Measured properties

Measurements on Sn (I41/amd, β (bct)) yield an elastic constant C11 of 73.5 GPa.
Measurements on Cu (10 K) yield an elastic constant C11 of 176.2 GPa.
By experiment, one obtains for NaCl (rock salt) an elastic constant C11 of 49.7 GPa.
By experiment, one obtains for Fe (373 K) an elastic constant C11 of 222 GPa.